composition & method & density [g/cm³] \\
\hline
TiO2 (P42/mnm, rutile, synthetic, 298 K) & experiment & 4.3 \\
V (cubic, 298 K) & experiment & 6 \\
Cu2S (chalcocite) & experiment & 5.8 \\
Ca5In2Sb6 (orthorhombic, calculated from X-ray cell) & experiment & 4.9 \\
NaCl (Fm-3m, halite, calculated from lattice parameter) & experiment & 2.2 \\
Ba(Er0.5Re0.5)O3 (perovskite-type) & experiment & 8.2 \\
FeCO3 (specific gravity relative to water) & experiment & 3.9 \\
Dy6Si2.5S14 (Dy6Ge2.5S14 type, X-ray density) & experiment & 5.3 \\